- Bi4Ti2.98V0.02O12 (ceramic, bismuth layer-structured, m=3, 298 K): static permittivity (measured) 138
- BaTi4O9 (ceramic, microwave frequency, sintered 1300 C in O2): static permittivity (measured) 37
- CaTiSiO5 (ceramic): static permittivity (measured) 45
- SiO2 (amorphous, film, sol-gel film densified at 1000 C in vacuum): static permittivity (measured) 3.8
- Y2O3 (ceramic, sintered, at 0.3-10 GHz): static permittivity (measured) 11
- CaSO4 (anhydrite, at GHz frequency): static permittivity (measured) 6.35
- HCl (solid, above the 98 K orientational transition, low frequency): static permittivity (measured) 14
- NdLaBaZnO5 (ceramic, microwave frequency): static permittivity (measured) 20.3
- Ca0.3Sr0.7(Y0.5Nb0.5)O3 (Pnma, ceramic, orthorhombic Pbnm, at microwave frequencies): static permittivity (measured) 26
- C (Fd-3m, diamond, high-pressure synthetic, at 1 MHz): static permittivity (measured) 5.7
- SiO2 (tensor component 11, at 94 GHz, in the basal plane, 298 K): static permittivity (measured) 4.42
- BiI3 (rhombohedral, along c): static permittivity (measured) 8.6
- Na0.4324Bi0.4324Ba0.0552Sr0.08TiO3 (ceramic, perovskite, at 1 kHz): static permittivity (measured) 2166
- K2Sr9Nb20O60 (tetragonal tungsten bronze, polydomain, at 1 kHz, along c, 294 K): static permittivity (measured) 1600
- Nd2BaZnO5 (I4/mcm, ceramic, microwave frequency): static permittivity (measured) 22.6
- SiC (F-43m, zincblende, low frequency): static permittivity (measured) 9.72